{"formula": "Al (polycrystal)", "source": "lab-measured", "work function [eV]": 4.4}